- AgI (α (bcc)): melting point (measured) 828 K
- Fe0.947O (wüstite): melting point (measured) 1650 K
- Gd2O3 (Ia-3, bixbyite): melting point (measured) 2668 K
- B2H6: melting point (measured) 108 K
- CaCl2 (rutile type): melting point (measured) 1045 K
- Ni50.5Mn30.4Ga19.1 (solidification temperature, to B2' phase): melting point (measured) 1386 K
- ZnIn2Te4 (I-4, melting or solidus temperature): melting point (measured) 1070 K
- Cs3Sb: melting point (measured) 998 K
- ZnSiAs2: melting point (measured) 1372 K
- Tm (α): melting point (measured) 1818 K
- TiO2 (P42/mnm, rutile): melting point (measured) 2090 K
- Gd: melting point (measured) 1586 K
- LiYF4 (I41/a): melting point (measured) 1092 K
- TaCr2: melting point (measured) 2222 K
- As2Se3: melting point (measured) 645 K
- HgI2 (β (yellow, monoclinic)): melting point (measured) 530.15 K
- Al2O3 (corundum): melting point (measured) 2330 K
- Zr (reactor grade, low Hf): melting point (measured) 2116 K
- V (bcc): melting point (measured) 2190 K
- Mg (commercially pure): melting point (measured) 924 K
- Te: melting point (measured) 723 K
- Cu2GeSe3: melting point (measured) 1030 K
- Al2O3 (hexagonal): melting point (measured) 2327 K
- Bi2Te3: melting point (measured) 870 K